Pr has no band gap: it is a metal.

Pm is a metal, with no band gap.